Experimental results

According to lab measurements, Sm(Rh0.85Ru0.15)4B4 (I41/acd, LuRu4B4 type) has a unit cell of a = 7.516 Å, c = 14.945 Å.
In the laboratory, GdBa2Cu3O7 (123, O7-delta) shows a unit cell of c = 11.699 Å.